Laboratory data

Researchers measured ZnBr2 (tetragonal) and found that its formation enthalpy is -330 kJ/mol. Researchers measured Na2WO4 (cubic, 298 K) and found that its formation enthalpy is -1546.8 kJ/mol. Researchers measured NiCl2 (trigonal, 298 K) and found that its formation enthalpy is -305 kJ/mol. Researchers measured NH4Cl (salammoniac, 298 K) and found that its formation enthalpy is -314.4 kJ/mol. Researchers measured RbHSO4 (298 K) and found that its formation enthalpy is -1145.2 kJ/mol. Researchers measured TlS (298 K) and found that its formation enthalpy is -52.72 kJ/mol. Researchers measured CrN (298 K) and found that its formation enthalpy is -121 kJ/mol. When AgI (hexagonal, 298 K) is measured, the formation enthalpy is -62 kJ/mol. When Na2CrO4 (orthorhombic, 298 K) is measured, the formation enthalpy is -1329 kJ/mol. Researchers measured SrHPO4 (298 K) and found that its formation enthalpy is -1805 kJ/mol. When ZrI4 (cubic) is measured, the formation enthalpy is -485 kJ/mol. When SnTe3O8 (cubic, 296 K) is measured, the formation enthalpy is -1613.7 kJ/mol.